{"formula": "SiO2 (quartz, orientation-averaged, visible, relative to air)", "source": "measured", "refractive index": 1.55}